The band gap is 0 eV for RbOs2O6, 1.2 eV for OsSbS, 0 eV for OsNb3, 0.3 eV for CeOs4P12, 0 eV for YOs3B2 and 0 eV for SrOs4Sb12.